With an energy gap of 1.2 eV, Ce₂Te₃ is a semiconductor. AuTeI ($E_g$ = 0.9 eV) is a semiconductor.